By experiment, one obtains for AlN (hexagonal, extracted by fitting measured SAW data) an elastic constant C13 of 106 GPa.
By experiment, one obtains for KH2PO4 (tetragonal, 293 K) an elastic constant C13 of 12.9 GPa.
By experiment, one obtains for LiNbO3 an elastic constant C13 of 75.2 GPa.
Measurements on Mg0.9865In0.0135 (P63/mmc, hcp, adiabatic, 298 K) yield an elastic constant C13 of 22.01 GPa.
By experiment, one obtains for Al2O3 (1300 K) an elastic constant C13 of 104.1 GPa.
Measurements on Er (P63/mmc, hcp, 300 K) yield an elastic constant C13 of 22.22 GPa.
Measurements on Zr (hexagonal, 298 K) yield an elastic constant C13 of 65 GPa.
By experiment, one obtains for LiIO3 (α, constant electric field) an elastic constant C13 of 20.8 GPa.
Measurements on CdS (hexagonal) yield an elastic constant C13 of 51 GPa.
Measurements on NaAlSi3O8 (low albite, triclinic; x2 parallel to b, x1 perpendicular to b and c) yield an elastic constant C13 of 30.8 GPa.
By experiment, one obtains for KH2PO4 (I-42d, constant electric field, 298 K) an elastic constant C13 of 16 GPa.
By experiment, one obtains for Mg0.8Fe0.2SiO3 (orthorhombic) an elastic constant C13 of 54.8 GPa.
Measurements on Te (trigonal, 298 K) yield an elastic constant C13 of 25.7 GPa.
By experiment, one obtains for Bi (adiabatic, 298 K) an elastic constant C13 of 24.7 GPa.
Measurements on H2O (ice, hexagonal, 270 K) yield an elastic constant C13 of 5.63 GPa.
Measurements on Gd yield an elastic constant C13 of 20.7 GPa.
By experiment, one obtains for SiO2 (quartz, average of three determinations, natural quartz, constant field, IRE 1945 axes) an elastic constant C13 of 11.42 GPa.
By experiment, one obtains for Al2O3 (corundum, 298 K) an elastic constant C13 of 117 GPa.
By experiment, one obtains for U (α, orthorhombic) an elastic constant C13 of 22 GPa.
By experiment, one obtains for Mg1.8Fe0.2SiO4 (olivine, 1500 K) an elastic constant C13 of 59.8 GPa.
Measurements on Sr4KLiNb10O30 (293 K) yield an elastic constant C13 of 75 GPa.
Measurements on CdS (hexagonal, constant electric field) yield an elastic constant C13 of 46.2 GPa.
By experiment, one obtains for BiB3O6 (α, 298 K) an elastic constant C13 of 10 GPa.
By experiment, one obtains for Al2O3 (300 K) an elastic constant C13 of 112.2 GPa.
By experiment, one obtains for Tl (P63/mmc, hcp, 300 K) an elastic constant C13 of 29 GPa.
Measurements on Fe2SiO4 (fayalite, average of four dynamical data sets, 298 K) yield an elastic constant C13 of 92 GPa.
Measurements on UPt3 (P63/mmc, hexagonal, 300 K) yield an elastic constant C13 of 170 GPa.
By experiment, one obtains for Mg2SiO4 (β) an elastic constant C13 of 110 GPa.
By experiment, one obtains for NbO2 (293 K) an elastic constant C13 of 171 GPa.
Measurements on Mg2SiO4 (forsterite, 1700 K) yield an elastic constant C13 of 54.9 GPa.
Measurements on Ho (P63/mmc, hcp, 300 K) yield an elastic constant C13 of 20.6 GPa.
Measurements on TeO2 (tetragonal, 298 K) yield an elastic constant C13 of 23.03 GPa.